Measured properties

| formula | diffusion prefactor D0 [cm²/s], lab-measured |
|---|---|
| LiAl11O17 (β-alumina, M+ self-diffusion, ideal formula, actual has excess M+, for Li, in the basal plane, 473 to 673 K) | 0.00145 |